Reported measurements

Q: What shear modulus has been measured for Ga2O3 (C2/m, β)?
A: 88 GPa.

Q: What shear modulus has been measured for Ti?
A: 39.3 GPa.